According to lab measurements, W ((110) face, kink-site atom binding energy, from ion energy deficit assuming 0.2 eV activation energy) has a cohesive energy of 9.08 eV per atom.
In the laboratory, Th (0 K) shows a cohesive energy of 5.93 eV per atom.
According to lab measurements, SrS has a cohesive energy of 4.65 eV per atom.
According to lab measurements, C (graphite, sublimation energy to C atoms at absolute zero, 0 K) has a cohesive energy of 7.4 eV per atom.
In the laboratory, P (at 298 K, not 0 K, 298 K) shows a cohesive energy of 3.42 eV per atom.
In the laboratory, Ac shows a cohesive energy of 4.25 eV per atom.
In the laboratory, Ge (sublimation energy) shows a cohesive energy of 3.88 eV per atom.
According to lab measurements, Yb (fcc) has a cohesive energy of 1.6 eV per atom.